Reported measurements

- Ta2Co (incongruent): melting point (measured) 1800 °C
- La2.1Pb2Bi5.9S14 (congruent, approximate): melting point (measured) 800 °C
- P (yellow (white)): melting point (measured) 44 °C
- Al2O3 (ceramic, α, 99.9% pure, fine-grained): melting point (measured) 2015 °C